Another example is Na₆Cd₇S₁₀, with a band gap of approximately 2.62 eV. What is the band gap of Co0.3333TiS2? It has none, as it is a metal.